Reported measurements

composition & method & Néel temperature [K] \\
\hline
Ca2SmRuO6 (double perovskite) & experiment & 10 \\